Measured properties

Q: What density has been measured for As2O3 (amorphous, vitreous)?
A: 3.7 g/cm³.

Q: What density has been measured for Co (Fm-3m, β, fcc, 298 K)?
A: 8.75 g/cm³.

Task: give the experimental result for KF (260 K).
Answer: density 2.5329 g/cm³

Q: What density has been measured for NaCl (from X-ray lattice constant)?
A: 2.164 g/cm³.

Q: What density has been measured for AgCl (specific gravity)?
A: 5.5 g/cm³.

Q: What density has been measured for Be3Al2Si6O18 (beryl, yellow variety)?
A: 2.7 g/cm³.

Task: give the experimental result for Ni (polycrystal, commercial purity (N02200), 298 K).
Answer: density 8.89 g/cm³

Task: give the experimental result for Mn2(SO4)3 (given as specific gravity).
Answer: density 3.24 g/cm³